Reported measurements

When Fe3C (approximate value) is measured, the Vickers hardness is 800 kgf/mm².
Researchers measured Si3N4 (ceramic, 99% dense, sintered 1850 C for 1 h, probably with Y2O3-Al2O3 sintering aids) and found that its Vickers hardness is 1890 kgf/mm².